compound	thermal conductivity (measured) [W/(cm K)]
BeO (922 K)	0.557
SiC (F-43m, cubic (β), along perpendicular to (111), 2273 K)	0.125
W (2000 K)	1.01
Nb (373 K)	0.54
ZrSiO4 (zircon, natural crystal with some impurity, along c, 318.8 K)	0.0392
Al (polycrystal, EC-0 conductor grade, annealed)	2.34
Y3Fe5O12 (specimen cross-section 2.31 mm2, along [321], 4.3 K)	0.0425
Fe (high-purity specimen, 100 K)	1.34
Pu (polycrystal, alpha, 298 K)	0.065
LiF (plastically deformed 4.2%, heat flow perpendicular to edge dislocations, 80.2 K)	1.32
Nb (at least 99.9% pure, 1400 K)	0.705
Os (hcp, 298 K)	0.876
Fe (373 K)	0.73
ZnSnAs2 (distorted zincblende, disordered phase, p-type)	0.07
TiO2 (1000 K)	0.036
B6As (crystal orientation not reported, 300 K)	1.2
TiC (sample density 4.77 g/cm3, 2181 K)	0.444
C (Fd-3m, diamond, type I, typical, 293 K)	9
Mo (purity at least 99.9%, 1600 K)	0.946
Pt (99.999% pure, 1500 K)	0.824
Nb (purity at least 99.9%, 1000 K)	0.644
BN (F-43m, polycrystal, cubic, peak value over temperature; compact pressed at 2275 C for 2-3 min)	7
GaAs (undoped or lightly doped, 298 K)	0.445
Fe (at least 99.9% pure, 1600 K)	0.327